Q: What density has been measured for Te (printed as specific gravity, crystalline, 291 K)?
A: 6.2 g/cm³.

Q: What density has been measured for CaF2 (Fm-3m, fluorite, natural mineral, given as specific gravity)?
A: 3.2 g/cm³.